formula & method & Néel temperature [K] \\
\hline
EuSe & experiment & 4.6 \\
YBa2Cu3O6.4 (approximate) & experiment & 30 \\
Mn3Pt0.5Rh0.5 (atomically ordered) & experiment & 683 \\
HoMnO3 (P63cm, hexagonal) & experiment & 72 \\
FePS3 (monolayer) & experiment & 104 \\
K0.8Fe1.6Se2 (approximate value) & experiment & 550 \\
TbNiGe2 (Cmcm, CeNiSi2 type) & experiment & 42 \\
CeSi (Pnma, FeB type) & experiment & 5.75 \\
UPdIn (second magnetic transition at 8.5 K to state with ferromagnetic moment) & experiment & 21 \\
V7O13 (hyperfine field of 57Fe dopant vanishes near this temperature) & experiment & 43 \\
TiCl2 (approximate) & experiment & 100 \\
Fe2O3 (α (haematite)) & experiment & 965 \\